composition	saturation magnetisation (measured) [T]
Y1Er1Gd1Fe4.5Al0.1Ga0.4O12 (Ia-3d, film, garnet, 298 K)	0.019
Co	1.8
Mn2RuGa (F-43m, film, C1b, film on MgO)	0.093
Co (300 K)	1.8
LaFeO3 (weak ferromagnetism of canted antiferromagnet)	0.0083
La0.70Sr0.30MnO3 (rhombohedral)	0.7
Gd3Fe5O12 (Ia-3d, garnet, 20 K)	0.84
Fe4N (film, 91 nm epitaxial film on MgO(100), 298 K)	1.7
Y1.52Gd0.86Yb0.62Fe4.11Ga0.89O12 (film, garnet)	0.015
Fe (commercial-purity iron, saturation induction)	2.1
Ni0.36Zn0.64Fe2O4 (soft ferrite, saturation induction)	0.29
Co0.81Cr0.19 (P63/mmc, film, hcp, sputtered, 982 nm thick, on Si, 298 K)	0.54
Fe0.930Al0.070 (3.5 mass% Al)	1.9
Fe (polycrystal, electrolytic iron strip, unannealed, 0.024% C)	2.2
NiFe1.93Al0.07O4 (polycrystal, 298 K)	0.27
Eu2.5Ca0.5Si0.5Fe4.5O12 (Ia-3d, film, garnet, nominal composition, LPE film, 298 K)	0.041
Co (P63/mmc, hcp, 298 K)	1.8
Mn2Ga (I4/mmm, film, D0_22, along c, 298 K)	0.59
Y2Fe14B (293 K)	1.4
Co (ε, extrapolated to 0 K, 0 K)	1.8
Fe0.651Ni0.349 (composition converted from nominal wt% Ni)	1.3
Ni (near 0 K)	0.66
Fe	2.2
FeBO3 (weak ferromagnetic moment, 300 K)	0.011